Experimental results

Experiments find that (PbCl2)2NH4Cl (293 K) has a heat capacity of 53.1 cal/(mol K).